Consider CdSe0.4Te0.6, which has a band gap of around 1.4 eV.

For Te2I, E_g = 0.69 eV.

How wide is the band gap in RuTe2? It's approximately 0.25 eV.

The valence and conduction bands of ZnCd4Te5 are separated by approximately 1.64 eV.

For ZrTe3, the band gap is zero.

For Rb2Te, the band gap is 3.3 eV.